As measured, SiO2 (amorphous, fused silica, tabulated against temperature; may be mean from near room temperature up to T, 373 K) is found to have a linear thermal expansion coefficient of 0.51 10⁻⁶/K.

Ca(PO3)2 (amorphous) was studied experimentally, and its linear thermal expansion coefficient equals 11 10⁻⁶/K.